For UTl3, the energy gap is zero.

For UIrGa, the energy gap is zero.